Reported measurements

Task: give the experimental result for GaP (at 633 nm, cubic -43m).
Answer: refractive index 3.32

Q: What refractive index has been measured for AgGaS2 (at 5300 nm, in the basal plane, 293 K)?
A: 2.39.

Task: give the experimental result for CaSe (extrapolated to infinite wavelength).
Answer: refractive index 2.148

Q: What refractive index has been measured for (NH4)2CrO4 (at 589 nm, middle principal value)?
A: 1.756.

Task: give the experimental result for NaPO3 (amorphous, at 589 nm, Graham's salt).
Answer: refractive index 1.482

Task: give the experimental result for Ba3NaSi2B6O13(OH)7 (at 589 nm, garrelsite, greatest principal value).
Answer: refractive index 1.64

Q: What refractive index has been measured for MgGeO3 (at 589 nm, middle principal value)?
A: 1.755.

Q: What refractive index has been measured for AlOOH (at 589 nm, diaspore (α), greatest principal value)?
A: 1.75.

Q: What refractive index has been measured for PbFe3AsO4SO4(OH)6 (at 589 nm, beudantite, in the basal plane)?
A: 1.96.

Task: give the experimental result for As2S3 (amorphous, at 500 nm, 298 K).
Answer: refractive index 2.7

Task: give the experimental result for LiNbO3 (at 632.8 nm, along c).
Answer: refractive index 2.196

Q: What refractive index has been measured for Mg(BrO3)2(H2O)6 (at 589 nm, cubic)?
A: 1.5139.